Values from experiment

Researchers measured Ni3Al and found that its formation enthalpy is -153.1 kJ/mol.
Researchers measured NaOH(H2O) (298 K) and found that its formation enthalpy is -732.7 kJ/mol.